Reported measurements

formula	work function (lab-measured) [eV]
HfO2 (effective work function, 1900 K)	3.6